Reported measurements

formula & method & core-level binding energy [eV] \\
\hline
YBa2Cu3O7 (orthorhombic, O 1s, bulk plane oxygen, for O) & experiment & 528 \\
CuI (2p3/2, for Cu) & experiment & 933.6 \\
CeFe4Sb12 (3d5/2, for Sb) & experiment & 528 \\
Zr (4p3/2, for Zr) & experiment & 27.7 \\
NaI (3p1/2, for I) & experiment & 933.1 \\
CoGa2O4 (O 1s, for O) & experiment & 531.3 \\
Sn (4d, unsplit, for Sn) & experiment & 24 \\
TiN (2p3/2, for Ti) & experiment & 455.7 \\
Ba (4s1/2, for Ba) & experiment & 253 \\
Se (Se 3p3/2, metallic Se, for Se) & experiment & 161.9 \\
Al2O3 (sapphire, 2p, sample heated at 450 degrees, for Al) & experiment & 74.32 \\
Li1.27Cr0.2Mn0.53O2 (R-3m, powder, layered hexagonal, 2p3/2, Cr3+, for Cr) & experiment & 576.49 \\
BaO (O 1s, for O) & experiment & 528.2 \\
Nd (5p, for Nd) & experiment & 21.1 \\
Zn3(PO4)2 (2p, C 1s reference at 285 eV, for P) & experiment & 134.2 \\
Rh (3s1/2, for Rh) & experiment & 627 \\
RbI (3p3/2, for Rb) & experiment & 237.8 \\
WO3 (powder, W 4f7/2, C 1s at 284.6 eV, minor oxide in WS2 product, for W) & experiment & 35.5 \\
C3N4 (powder, graphitic, 1s, nitrogen in N-(C)3, for N) & experiment & 400 \\
Cd (4d5/2, for Cd) & experiment & 10.6 \\
Ni(OH)2 (α, 1s, for O) & experiment & 531 \\
MoS2 (2p, referenced to adventitious C 1s 285.0 eV, for S) & experiment & 162.6 \\
Zr0.65Ti0.35O2 (film, 2p1/2, for Ti) & experiment & 462.9 \\
ZrO2 (powder, O 1s, lattice oxygen, catalyst support sample H, for O) & experiment & 529.8 \\